Experimental results

Al (quasi-isotropic, 298 K) | experimental | longitudinal speed of sound 6.406 km/s
C (diamond) | experimental | longitudinal speed of sound 18.3 km/s
KBr (Fm-3m, rock salt, Hill average of single-crystal constants, 300 K) | experimental | longitudinal speed of sound 3.051 km/s
PbNb2O6 (ceramic, thickness direction of transducer element) | experimental | longitudinal speed of sound 2.75 km/s
Na0.62WO3 (cubic, Hill average from measured single-crystal constants, 508 K) | experimental | longitudinal speed of sound 7.266 km/s
Mn2GeO4 (polycrystal, complex structure, not olivine, bulk density 5.03 g/cm3) | experimental | longitudinal speed of sound 7.2 km/s
MnF2 (in the basal plane, 300 K) | experimental | longitudinal speed of sound 6.25 km/s
CuBr (low temperature) | experimental | longitudinal speed of sound 3.33 km/s